Values from experiment

- Fe2O3 (α, weak ferromagnet above Morin transition): Curie temperature (experimental) 950 K
- La0.667Sr0.333MnO3 (perovskite, approximate): Curie temperature (experimental) 380 K